Values from experiment

Sr3NbGa3Si2O14 (Ca3Ga2Ge4O14 type) | measured | piezoelectric coefficient d14 -0.8 pC/N
SiO2 (α-quartz, 298 K) | measured | piezoelectric coefficient d14 0.73 pC/N